As measured, Na2Ca5(SO4)6(H2O)3 (at 589 nm, omongwaite, least principal value) is found to have a refractive index of 1.6. As measured, BaPd(CN)4(H2O)4 (at 589 nm, greatest principal value) is found to have a refractive index of 1.7. ZnS (at 360 nm, α, along c, 298 K) was studied experimentally, and its refractive index equals 2.7. Na2CO3 (single listed value) was studied experimentally, and its refractive index equals 1.5.